Measured properties

Researchers measured CrI3 (exfoliated bilayer, antiferromagnetic between layers) and found that its magnetic order is antiferromagnetic.

Researchers measured CaFe3O(Si2O7)(OH) (ilvaite) and found that its magnetic order is antiferromagnetic.

Researchers measured UIr4Al15 and found that its magnetic order is antiferromagnetic.

When GaFeO3 (Pna21, orthorhombic, Fe/Ga site disorder) is measured, the magnetic order is ferrimagnetic.

When NpC (Fm-3m, antiferromagnetic between 200 and 310 K) is measured, the magnetic order is ferromagnetic.

When Yb2O2Se is measured, the magnetic order is antiferromagnetic.

When Ba2FeMoO6 (B-site ordered perovskite) is measured, the magnetic order is ferrimagnetic.

Researchers measured Gd (hexagonal) and found that its magnetic order is ferromagnetic.

When Sr2CoO4 (film, K2NiF4 type) is measured, the magnetic order is ferromagnetic.

Researchers measured FeRh (Pm-3m, CsCl type, low-temperature phase, ferromagnetic above first-order transition) and found that its magnetic order is antiferromagnetic.

Researchers measured (NH4)2IrCl6 (face-centered cubic) and found that its magnetic order is antiferromagnetic.

Researchers measured Co3Sn2S2 (R-3m, shandite) and found that its magnetic order is ferromagnetic.

When Mn1.9Cr0.1Sb (tetragonal, below transition to ferrimagnetic at 309 K) is measured, the magnetic order is antiferromagnetic.

Researchers measured YbFeO3 (perovskite) and found that its magnetic order is antiferromagnetic.

When NiO (cubic (fcc)) is measured, the magnetic order is antiferromagnetic.

When Ca2GaMnO5 (Gy-type) is measured, the magnetic order is antiferromagnetic.

When CoFeNiAl (Im-3m, polycrystal, bcc) is measured, the magnetic order is ferromagnetic.

Researchers measured Pb2CoReO6 (perovskite) and found that its magnetic order is ferrimagnetic.

Researchers measured MnBi2Te4 (2D thin layers) and found that its magnetic order is antiferromagnetic.

Researchers measured CrI3 (atomically thin two-dimensional layers) and found that its magnetic order is ferromagnetic.

Researchers measured Fe2Sc (Fd-3m, MgCu2 type) and found that its magnetic order is ferromagnetic.

When NdBa2Cu3O6.86 is measured, the magnetic order is antiferromagnetic.

When BaFe2As2 (stripe order) is measured, the magnetic order is antiferromagnetic.

Researchers measured La0.6Sr0.4FeO3 (R-3c, powder, rhombohedral perovskite) and found that its magnetic order is antiferromagnetic.